{"formula": "PbSe (Fm-3m, rock salt, 298 K)", "source": "experimental", "electron mobility [cm²/(V s)]": 1200}
{"formula": "In0.53Ga0.47As (pure material)", "source": "experimental", "electron mobility [cm²/(V s)]": 14000}
{"formula": "InP (n-type, Hall, 300 K)", "source": "experimental", "electron mobility [cm²/(V s)]": 3600}
{"formula": "ZnO (film, 4.7e+20 carriers per cm³, Al-doped, 4.6 at.% Al, dc magnetron sputtered, 2 um thick, Hall)", "source": "experimental", "electron mobility [cm²/(V s)]": 25.6}
{"formula": "Fe3O4 (Fd-3m, inverse spinel, above the 120 K transition, hopping-type transfer, Hall)", "source": "experimental", "electron mobility [cm²/(V s)]": 0.45}
{"formula": "Si0.5Ge0.5 (approximate minimum versus composition, near x = 0.5, 298 K)", "source": "experimental", "electron mobility [cm²/(V s)]": 170}
{"formula": "Mg (Hall)", "source": "experimental", "electron mobility [cm²/(V s)]": 17}
{"formula": "InSb (purest material available, drift, 300 K)", "source": "experimental", "electron mobility [cm²/(V s)]": 80000}
{"formula": "SiC (6H)", "source": "experimental", "electron mobility [cm²/(V s)]": 330}
{"formula": "Cd0.19Hg0.81Te (film, 8e+16 carriers per cm³, n-type, as-grown by MBE at 160 C, Hall, 300 K)", "source": "experimental", "electron mobility [cm²/(V s)]": 6400}
{"formula": "Bi2Te3 (polycrystal, 4e+19 carriers per cm³, n-type, 47.8 wt% Te, 293 K)", "source": "experimental", "electron mobility [cm²/(V s)]": 176}
{"formula": "FeSi2 (β, grown by chemical vapour transport, 32 K)", "source": "experimental", "electron mobility [cm²/(V s)]": 48}